compound	refractive index (experimental)
Zn(BrO3)2(H2O)6 (at 589 nm, cubic)	1.5452
C (at 550 nm, diamond, natural diamond)	2.42
NaCl (at 589 nm, 293 K)	1.54
Cs2Mn(SO4)2(H2O)6 (P21/c, at 434 nm, Tutton salt, middle principal value, 298 K)	1.5066